{"formula": "TiO2 (brookite)", "source": "measured", "unit cell": "a = 9.17 Å, b = 5.46 Å, c = 5.14 Å"}
{"formula": "RhGe1.5S1.5 (cubic)", "source": "measured", "unit cell": "a = 8.29 Å"}
{"formula": "LaCoO3 (R-3c, trigonal perovskite)", "source": "measured", "unit cell": "a = 5.44 Å, c = 13.1 Å"}
{"formula": "Cu7.49SiS5.49I0.51 (cubic)", "source": "measured", "unit cell": "a = 9.9 Å"}
{"formula": "CdI2 (P3m1, 18-layer polytype, (22)4 11)", "source": "measured", "unit cell": "a = 4.24 Å"}
{"formula": "Re2P (PbCl2 type)", "source": "measured", "unit cell": "a = 10.04 Å, b = 5.54 Å, c = 2.94 Å"}
{"formula": "Cd2Re2O7 (I-4m2, Cd2Re2O7 type, tetragonal, 13 K)", "source": "measured", "unit cell": "a = 7.23 Å, c = 10.22 Å"}
{"formula": "Li1.05Fe0.85Ti1.1O4 (Fd-3m, spinel, annealed sample)", "source": "measured", "unit cell": "a = 8.36 Å"}
{"formula": "PuSi2 (I41/amd, ThSi2 type, along a)", "source": "measured", "unit cell": "a = 3.97 Å"}
{"formula": "Na3AlF6 (α, cryolite)", "source": "measured", "unit cell": "b = 5.62 Å, c = 7.82 Å"}
{"formula": "FeAs2 (marcasite)", "source": "measured", "unit cell": "a = 5.3 Å, b = 5.98 Å, c = 2.88 Å"}
{"formula": "Li (Im-3m, bcc)", "source": "measured", "unit cell": "a = 3.46 Å"}